[lab-measured] Fe0.81Zn0.19 (α): Curie temperature = 943 K
[lab-measured] Ni83.3Co0.8Mn13.7 (polycrystal, slowly cooled, ordered): Curie temperature = 400 K
[lab-measured] Co2MnAl (full Heusler): Curie temperature = 700 K
[lab-measured] Ni56Mn19Ga25 (film, sputtered, partly amorphous, approximate composition): Curie temperature = 332 K
[lab-measured] PbFe0.5Nb0.5O3 (perovskite, ferro-, ferri- or weakly ferromagnetic): Curie temperature = 9 K
[lab-measured] CuCr2Te3I (spinel): Curie temperature = 294 K
[lab-measured] HoFe4P12 (Im-3, filled skutterudite): Curie temperature = 5 K
[lab-measured] GdIr2: Curie temperature = 89 K
[lab-measured] Y2Fe14BH3: Curie temperature = 662 K
[lab-measured] NdCoAsO (Co sublattice; becomes antiferromagnetic below 14 K): Curie temperature = 69 K
[lab-measured] Ni (mean of heating and cooling values): Curie temperature = 632.3 K
[lab-measured] Co17Y2: Curie temperature = 1185 K
[lab-measured] ErRh4B4 (tetragonal, zero field, reentrant loss of superconductivity): Curie temperature = 0.9 K
[lab-measured] Fe1.4Ga0.6O3: Curie temperature = 350 K
[lab-measured] HoMo6S8: Curie temperature = 0.65 K
[lab-measured] HoB2 (P6/mmm, polycrystal, AlB2 type, magnetic ordering temperature, possibly not simple ferromagnetic): Curie temperature = 15 K
[lab-measured] MnFe0.95P0.6Si0.33B0.07: Curie temperature = 279 K
[lab-measured] Y(Co0.85Al0.15)2 (Fd-3m, C15 Laves (MgCu2 type)): Curie temperature = 26 K
[lab-measured] La0.8Sr0.2MnO3 (perovskite, approximate): Curie temperature = 300 K
[lab-measured] Pr0.5Sr0.5MnO3 (antiferromagnetic charge-ordered below 165 K): Curie temperature = 255 K
[lab-measured] CrNb3S6 (P6322, chiral helimagnetic ordering, micro-sized crystal, approximate): Curie temperature = 124 K
[lab-measured] Nd2Mo2O7 (Fd-3m, pyrochlore, approximate, ordering of Mo moments): Curie temperature = 93 K
[lab-measured] La0.57Nd0.1Sr0.33Mn0.85Sn0.15O3: Curie temperature = 187 K
[lab-measured] La2Mn2O7 (monoclinic): Curie temperature = 167 K
[lab-measured] ErCoAl: Curie temperature = 25 K
[lab-measured] Fe0.738Al0.090Si0.173: Curie temperature = 773 K
[lab-measured] SrRuO3 (polycrystal, approximate): Curie temperature = 160 K
[lab-measured] La0.75Sr0.20Ca0.05MnO3 (perovskite): Curie temperature = 325 K
[lab-measured] EuS (Fm-3m, NaCl type): Curie temperature = 16.2 K
[lab-measured] La0.5Bi0.5Mn0.67Co0.33O3 (film, epitaxial film on LaAlO3, approximate): Curie temperature = 123 K
[lab-measured] La0.57Nd0.1Sr0.33Mn0.8Sn0.2O3: Curie temperature = 158 K
[lab-measured] Ba0.60Sr1.40FeMoO6: Curie temperature = 410 K